Measured properties

By experiment, one obtains for LiBH4 a formation enthalpy of -194 kJ/mol. Measurements on TiN (fcc metal lattice, 298 K) yield a formation enthalpy of -337.9 kJ/mol. Measurements on SnI2 (298 K) yield a formation enthalpy of -144 kJ/mol. By experiment, one obtains for LiAlO2 (298 K) a formation enthalpy of -1190 kJ/mol. Measurements on MnSeO3(H2O)2 (298.15 K) yield a formation enthalpy of -1280.7 kJ/mol. Measurements on BeCl2 (SiS2 type) yield a formation enthalpy of -494 kJ/mol. Measurements on PbF4 (I4/mmm, tetragonal, 298 K) yield a formation enthalpy of -941.82 kJ/mol. Measurements on Th2S3 (298 K) yield a formation enthalpy of -1082.7 kJ/mol.